Reported measurements

- FeS (P4/nmm, powder, mackinawite): unit cell (lab-measured) a = 3.674 Å, c = 5.033 Å